Values from experiment

TiRh (Pm-3m, β, CsCl type, congruent) by measurement -> melting point 1940 °C
AgGaGeS4 (orthorhombic, incongruent) by measurement -> melting point 840 °C
SmTl3 (Pm-3m, AuCu3 type) by measurement -> melting point 850 °C
BeAl2O4 (chrysoberyl) by measurement -> melting point 1873 °C